When Mn0.775Cu0.225 (γ (tetragonal, fct)) is measured, the magnetic order is antiferromagnetic. Researchers measured MnO and found that its magnetic order is antiferromagnetic.